Reported measurements

Researchers measured K2CrO4 (Pnma, tarapacaite, from unit cell) and found that its density is 2.736 g/cm³.